According to lab measurements, Tc0.988Co0.012 (hcp) has a superconducting temperature of 7.35 K. According to lab measurements, HoRh4B4 (oC108 (LuRh4B4 type)) has a superconducting temperature of 1.4 K. According to lab measurements, Nb0.75W0.25 has a superconducting temperature of 3.6 K. In the laboratory, Th shows a superconducting temperature of 1.4 K. In the laboratory, V3(Ga0.994Cd0.006) (Pm-3n, Cr3Si type) shows a superconducting temperature of 11.2 K. In the laboratory, NbC (Fm-3m, NaCl type) shows a superconducting temperature of 11.6 K. In the laboratory, Nb0.62Pt0.38 shows a superconducting temperature of 4.21 K. According to lab measurements, TeY has a superconducting temperature of 1.02 K. According to lab measurements, V3Si0.8Sn0.2 (Pm-3n, Cr3Si type) has a superconducting temperature of 12.85 K. In the laboratory, Y2Fe3Si5 shows a superconducting temperature of 2.2 K. According to lab measurements, TaSi2 has a superconducting temperature of 0.353 K. In the laboratory, ScPt2 (Laves) shows a superconducting temperature of 0.7 K. In the laboratory, RuSr2GdCu2O8 (ceramic, Ru1212, onset, annealed in 350 atm O2) shows a superconducting temperature of 45 K. According to lab measurements, U0.94Th0.06Be13 (polycrystal) has a superconducting temperature of 0.36 K. In the laboratory, Nb3Al (arc-melted, annealed 10 hours at 1150 C) shows a superconducting temperature of 18.4 K. According to lab measurements, Fe0.19Co0.19Ni0.20Rh0.21Ir0.21Zr2 (I4/mcm, CuAl2 type) has a superconducting temperature of 5.4 K.